Laboratory data

composition, source, Pockels coefficient [pm/V]
"GaN (at 633 nm, r13)", experimental, 1
"BaTiO3 (at 546 nm, tetragonal (4mm), effective r33-(na/nc)^3 r13, unclamped)", experimental, 108
"CdS (at 3390 nm, hexagonal (6mm), r33)", experimental, 2.9
"Ba2NaNb5O15 (at 633 nm, mm2, r33)", experimental, 48
"KH2PO4 (r63, clamped)", experimental, 8.15
"NH4H2PO4 (at 546 nm, tetragonal, r41, unclamped)", experimental, 23.76
"SiO2 (at 550 nm, quartz, r41, 300 K)", experimental, 0.2
KH2AsO4 (largest reported component), experimental, 12.5
"LiNbO3 (ferroelectric, 3m, r22, clamped)", experimental, 3.4
"K0.465Na0.465Li0.07Nb0.93Bi0.07O3 (ceramic, effective linear coefficient r_c, poled, hot-pressed, 298 K)", experimental, 160
"HgS (at 630 nm, cinnabar, r11)", experimental, 3.1
"SrB4O7 (at 633 nm, r13 (printed r113), 295 K)", experimental, 0.58
"AlN (P63mc, at 633 nm, wurtzite, r33, unclamped)", experimental, 1.16
"KH2AsO4 (tetragonal, r63)", experimental, 10.9
ZnTe (r41), experimental, 4.3
"ZnO (at 630 nm, hexagonal (6mm), r33, clamped)", experimental, 2.6
"InP (at 1306 nm, r41, clamped)", experimental, -1.59
"LiNbO3 (at 3390 nm, r22, unclamped, single domain)", experimental, 5.25
"KNbO3 (orthorhombic, r42, unclamped)", experimental, 450
"KNbO3 (orthorhombic mm2, r13)", experimental, 28
"ZnS (cubic (-43m), r41, low frequency (unclamped))", experimental, 2.1
"LiNbO3 (at 1150 nm, trigonal, r22, unclamped)", experimental, 5.4
"LiNbO3 (at 633 nm, r22, unclamped (low frequency))", experimental, 6.8
"KTiOAsO4 (at 633 nm, r13)", experimental, 11.5
"ZnS (cubic, point group -43m, r41, 298 K)", experimental, 2
"BaTiO3 (at 546 nm, r51 = r42, unclamped)", experimental, 1280
"LiTaO3 (at 633 nm, r13)", experimental, 8
CdTe (component not stated; the one relevant to Pockels cells), experimental, 6.8
"ZnSe (at 550 nm, r41, 298 K)", experimental, 2
"GaAs (at 3390 nm, r41, unclamped)", experimental, 1.24
"K0.465Na0.465Li0.07Nb0.93Bi0.07O3 (ceramic, perovskite, effective linear coefficient r_c, poled ceramic)", experimental, 185
"BaTiO3 (tetragonal, r42, clamped, 293 K)", experimental, 820